Experimental results

[experimental] Ni (sublimation energy): cohesive energy = 4.4 eV per atom
[experimental] Os: cohesive energy = 8 eV per atom